Experiment gives Pd (mean over 0-100 C, 273 to 373 K) a heat capacity of 26.6 J/(mol K).